{"formula": "SiC (F-43m, 3C)", "source": "measured", "elastic constant C11 [GPa]": 395}